Experimental results

Hf (hcp, 293 K) | measured | Vickers hardness 180 kgf/mm²
Al2O3 (ceramic, sintered, approximate) | measured | Vickers hardness 1300 kgf/mm²
TiO2 (film, flame-sprayed coating, mainly anatase, porosity up to 0.05%) | measured | Vickers hardness 1000 kgf/mm²
NbB2 (microhardness, load-dependent, approximate guide value) | measured | Vickers hardness 2590 kgf/mm²